Values from experiment

compound & method & thermal conductivity [W/(cm K)] \\
\hline
Tb (P63/mmc, hcp, 298 K) & experiment & 0.111 \\
MgSnO3 (bulk density 5.18 g/cm3, water absorption 0.26%, 405.5 K) & experiment & 0.069 \\
Sn (tetragonal, 298 K) & experiment & 0.64 \\
Y3Al5O12 (garnet, doped with about 1 at.% Nd, 200 K) & experiment & 0.21 \\
SiC (pure material, highest achieved, in the basal plane, 298 K) & experiment & 4.8 \\
Gd3Ga5O12 (Nd-doped laser crystal) & experiment & 0.09 \\
Ni (273.2 K) & experiment & 0.941 \\
Th0.736U0.264O2 (solid solution, 384.2 K) & experiment & 0.051 \\
Ge & experiment & 0.63 \\
Hg5In2Te8 & experiment & 0.01 \\
UN (ceramic, 95 to 98% dense, hot pressed, 863.2 K) & experiment & 0.203 \\
ThO2 (773 K) & experiment & 0.0586 \\
As (273 K) & experiment & 0.539 \\
GaAs (cubic, 300 K) & experiment & 0.44 \\
C (Fd-3m, diamond, type IIb, 100 K) & experiment & 54.2 \\
Al2O3 (ceramic, 99 wt% Al2O3) & experiment & 0.29 \\